| formula | standard entropy [cal/(mol K)], experimental |
|---|---|
| NaAlSiO4 (nepheline, 298 K) | 29.6 |
| Ag2CrO4 (298 K) | 51.8 |
| PbSe (Fm-3m, clausthalite, 298.15 K) | 24.48 |
| Sb2Te3 (298 K) | 58.8 |
| UGe2 (298 K) | 31.2 |
| BeS (298 K) | 8.4 |
| In2Se3 (SOL-A, 298 K) | 48.1 |
| CaO (cubic) | 9.5 |
| Mn3Si (298 K) | 24.771 |
| Gd (P63/mmc, Mg type, 298 K) | 16.24 |
| CdO (cubic, 298 K) | 13.1 |
| SbCl3 (298 K) | 44.8 |
| Zn2TiO4 (298 K) | 34.6 |
| Ca5(PO4)3OH (P63/m, hydroxylapatite, 298.15 K) | 93.3 |
| SnS (herzenbergite, 298.15 K) | 18.36 |
| NH4HCO3 (298 K) | 28.3 |